SiO2 (amorphous, film, below 1100 C, for B) by measurement -> diffusion prefactor D0 0.00028 cm²/s
Fe0.259Ni0.741 (for Ni, 1173 to 1473 K) by measurement -> diffusion prefactor D0 0.072 cm²/s
InAs (for S, 900 to 1200 K) by measurement -> diffusion prefactor D0 6.8 cm²/s
Ti (for Mo, 1373 to 1833 K) by measurement -> diffusion prefactor D0 0.24 cm²/s
GaAs (with Q = 3.4 eV, for Cr) by measurement -> diffusion prefactor D0 4300 cm²/s
Li (Im-3m, bcc, for Li, 333 to 443 K) by measurement -> diffusion prefactor D0 0.12 cm²/s
Mg2SiO4 (forsterite, Fe-Mg interdiffusion, low-temperature regime, for Fe, along c, 1273 to 1398 K) by measurement -> diffusion prefactor D0 8e-07 cm²/s
Cu (polycrystal, for Cr, 999 to 1338 K) by measurement -> diffusion prefactor D0 0.34 cm²/s
Fe (bcc, for Fe) by measurement -> diffusion prefactor D0 1.4 cm²/s
Ti (β, low-temperature term of two-exponential fit, for P, 1220 to 1900 K) by measurement -> diffusion prefactor D0 0.0036 cm²/s
Fe40Ni40B20 (amorphous, cathodic charging at 100 A/m2, for H) by measurement -> diffusion prefactor D0 0.0037 cm²/s
Zr (α, for N, 673 to 1098 K) by measurement -> diffusion prefactor D0 0.015 cm²/s
Si (for Tl, 1378 to 1633 K) by measurement -> diffusion prefactor D0 16 cm²/s
Al (for H) by measurement -> diffusion prefactor D0 0.11 cm²/s
Si (singly negative vacancy component, for As) by measurement -> diffusion prefactor D0 23 cm²/s
CdSe (condition labelled II, undefined, for Cd, 873 to 1173 K) by measurement -> diffusion prefactor D0 0.041 cm²/s
Ni (chemical diffusion, below 1 at% Si, for Si, 1393 to 1573 K) by measurement -> diffusion prefactor D0 1.5 cm²/s
Mg (hcp, self-diffusion, first of two listed values, pairs with 1.4 eV, for Mg) by measurement -> diffusion prefactor D0 1 cm²/s
Al (for Si, 753 to 893 K) by measurement -> diffusion prefactor D0 2.5 cm²/s
Sn (for Sn, along [001], 451 to 495 K) by measurement -> diffusion prefactor D0 8 cm²/s
Ag (tracer, for In) by measurement -> diffusion prefactor D0 0.42 cm²/s
Ge (for Zn) by measurement -> diffusion prefactor D0 0.65 cm²/s
Nb0.8475Zr0.1525 (for Nb) by measurement -> diffusion prefactor D0 29 cm²/s
Au0.66Ag0.34 (198Au tracer, for Au, 988 to 1274 K) by measurement -> diffusion prefactor D0 0.17 cm²/s